Measured properties

composition	density (measured) [g/cm³]
Zr0.85Ca0.15O1.85 (Fm-3m, cubic fluorite, quenched from 1600 C)	5.447
Na3Bi (P63/mmc, hexagonal, calculated density)	3.7
Na3AlF6 (cryolite, specific gravity of mineral)	3
PdS2	4.75
Yb5Ga2Sb6 (orthorhombic)	7.859
InN	7
PtAs2 (sperrylite, printed as specific gravity)	10.6
NiTi (near-equiatomic alloy)	6.45
Mg0.94Fe0.06SiO3 (Pbca, enstatite, natural crystal with minor Al, Cr, Ni)	3.249
AmBr3 (orthorhombic, 298 K)	6.85
Al2O3 (Fd-3m, γ)	3.47
CaZn(AsO4)(OH) (P212121, austinite, calculated from X-ray cell)	4.323
Fe3Al (DO3)	6.72
PtSb2 (Pa-3, 300 K)	10.964
TlBr (Pm-3m, cubic)	7.54
Na2Cu(CO3)2(H2O)3 (P21/c, chalconatronite)	2.27